{"formula": "La (III, 298 K)", "source": "lab-measured", "standard entropy [cal/(mol K)]": 13.7}
{"formula": "MgS", "source": "lab-measured", "standard entropy [cal/(mol K)]": 12.6}
{"formula": "Fe3O4 (magnetite, 298 K)", "source": "lab-measured", "standard entropy [cal/(mol K)]": 36}
{"formula": "OsO4 (yellow, 298 K)", "source": "lab-measured", "standard entropy [cal/(mol K)]": 34.4}
{"formula": "MgAl2O4 (298 K)", "source": "lab-measured", "standard entropy [cal/(mol K)]": 21.2}
{"formula": "SiO2 (cristobalite, 298 K)", "source": "lab-measured", "standard entropy [cal/(mol K)]": 10.372}
{"formula": "As (α, gray, 298 K)", "source": "lab-measured", "standard entropy [cal/(mol K)]": 8.4}
{"formula": "Mg3N2 (α, 298 K)", "source": "lab-measured", "standard entropy [cal/(mol K)]": 21.8}
{"formula": "Co(NH3)6(NO3)3 (298 K)", "source": "lab-measured", "standard entropy [cal/(mol K)]": 107}
{"formula": "LiClO4 (298 K)", "source": "lab-measured", "standard entropy [cal/(mol K)]": 30}
{"formula": "TaCr2 (298 K)", "source": "lab-measured", "standard entropy [cal/(mol K)]": 21.05}
{"formula": "KBr (NaCl type, 298 K)", "source": "lab-measured", "standard entropy [cal/(mol K)]": 22.93}
{"formula": "CsBr (Pm-3m, CsCl type, 298 K)", "source": "lab-measured", "standard entropy [cal/(mol K)]": 27.1}
{"formula": "Sm", "source": "lab-measured", "standard entropy [cal/(mol K)]": 16.28}
{"formula": "VC0.88 (randomization entropy of 0.73 cal/mol/K not included, 298.15 K)", "source": "lab-measured", "standard entropy [cal/(mol K)]": 6.61}
{"formula": "Ag2S (β, 298 K)", "source": "lab-measured", "standard entropy [cal/(mol K)]": 35.9}
{"formula": "K2Si2O5 (γ, 298 K)", "source": "lab-measured", "standard entropy [cal/(mol K)]": 43.5}
{"formula": "Al2S3 (298 K)", "source": "lab-measured", "standard entropy [cal/(mol K)]": 27.9}
{"formula": "U3O8 (298 K)", "source": "lab-measured", "standard entropy [cal/(mol K)]": 66}
{"formula": "Mg2SiO4 (298 K)", "source": "lab-measured", "standard entropy [cal/(mol K)]": 22.7}
{"formula": "NiS (298 K)", "source": "lab-measured", "standard entropy [cal/(mol K)]": 12.65}
{"formula": "AgNO2 (298 K)", "source": "lab-measured", "standard entropy [cal/(mol K)]": 30.62}
{"formula": "Al2O3(H2O) (298 K)", "source": "lab-measured", "standard entropy [cal/(mol K)]": 16.83}
{"formula": "Fe3Al2(SiO4)3 (Ia-3d, garnet, 298 K)", "source": "lab-measured", "standard entropy [cal/(mol K)]": 81.3}
{"formula": "Cu (298.16 K)", "source": "lab-measured", "standard entropy [cal/(mol K)]": 7.961}
{"formula": "Nd2S3 (298 K)", "source": "lab-measured", "standard entropy [cal/(mol K)]": 44.28}
{"formula": "KF(H2O)2 (298 K)", "source": "lab-measured", "standard entropy [cal/(mol K)]": 36}
{"formula": "FeTe0.9 (298 K)", "source": "lab-measured", "standard entropy [cal/(mol K)]": 19.14}
{"formula": "SiC (α, 298 K)", "source": "lab-measured", "standard entropy [cal/(mol K)]": 3.94}
{"formula": "Ni3S2 (α, 298 K)", "source": "lab-measured", "standard entropy [cal/(mol K)]": 32.01}
{"formula": "Dy (298 K)", "source": "lab-measured", "standard entropy [cal/(mol K)]": 17.9}
{"formula": "SrMoO3 (298 K)", "source": "lab-measured", "standard entropy [cal/(mol K)]": 30.7}